compound & method & density [g/cm³] \\
\hline
SmCoO3 (perovskite, from unit-cell volume) & experiment & 8.04 \\
Al9BaFe2 (P6/mmm) & experiment & 3.64 \\
Mo2C (β, theoretical density) & experiment & 9.2 \\
K2CrO4 (tarapacaite, α, orthorhombic) & experiment & 2.74 \\
MoB2 (P6/mmm, C32, hexagonal, calculated from the unit cell) & experiment & 7.78 \\
NaAlSiO4 (nepheline) & experiment & 2.62 \\
Cu5GdS4 (hexagonal) & experiment & 5.2 \\
Ca2SiO4 (monoclinic, 298 K) & experiment & 3.27 \\
Er3Fe5O12 (Ia-3d, garnet) & experiment & 6.86 \\
W3Os (approximate) & experiment & 19.9 \\
IrO2 (tetragonal) & experiment & 11.66 \\
U (γ, bcc, 1078 K) & experiment & 18.06 \\
NH2OHHCl (monoclinic, 290 K) & experiment & 1.67 \\
Bi (α (rhombohedral), 293 K) & experiment & 9.8 \\
Pb5(VO4)3Cl (vanadinite) & experiment & 6.8 \\
SiO2 (amorphous, quartz glass, given as specific gravity) & experiment & 2.21 \\
Au (fc cubic, 293 K) & experiment & 19.3 \\
Na2SO4 (thenardite, at STP) & experiment & 2.663 \\
Ba(NO2)2(H2O) (hexagonal, 293 K) & experiment & 3.173 \\
Ca3Cr2(SiO4)3 (Ia-3d, garnet, natural uvarovite, specific gravity) & experiment & 3.77 \\
Ba(ClO3)2(H2O)1 (monoclinic, 298 K) & experiment & 3.18 \\
Sn (white (β), 298 K) & experiment & 7.28 \\
SiO2 (amorphous, continuous silica fibre) & experiment & 2.2 \\
Bi0.95Tb0.05FeO3 (ceramic, rhombohedral perovskite, X-ray density, nominal composition) & experiment & 8.35 \\